Measured properties

Measurements on Mn(OH)2 (amorphous, precipitated) yield a standard entropy of 99.16 J/(mol K).
Measurements on PtS (cooperite, 298.15 K) yield a standard entropy of 55.1 J/(mol K).